Laboratory data

Q: What refractive index has been measured for TaSi2 (P6222, at 590.4 nm, C40, in the basal plane)?
A: 3.614.

Task: give the experimental result for CuCl2(H2O)2 (at 589 nm, eriochalcite, middle principal value).
Answer: refractive index 1.685

Q: What refractive index has been measured for K2S5O6(H2O)1.5 (Pbcn, at 589 nm, orthorhombic, greatest principal value)?
A: 1.658.

Task: give the experimental result for CaB2Si2O8 (at 589 nm, danburite, least principal value).
Answer: refractive index 1.63

Task: give the experimental result for AlOOH (diaspore, average index).
Answer: refractive index 1.72

Q: What refractive index has been measured for ZnSO4 (at 589 nm, greatest principal value)?
A: 1.67.

Task: give the experimental result for Na12Mg7(SO4)13(H2O)15 (at 589 nm, löweite, in the basal plane).
Answer: refractive index 1.49

Task: give the experimental result for Ge (3-5 um infrared band).
Answer: refractive index 4.02